Reported measurements

Task: give the experimental result for GaN (P63mc, film, wurtzite, on sapphire).
Answer: elastic constant C44 109 GPa

Q: What elastic constant C44 has been measured for CoO (below Neel temperature, 110 K)?
A: 90 GPa.

Q: What elastic constant C44 has been measured for NaCl (Fm-3m, NaCl structure, adiabatic, 4.2 K)?
A: 13 GPa.

Task: give the experimental result for CoO (296 K).
Answer: elastic constant C44 80 GPa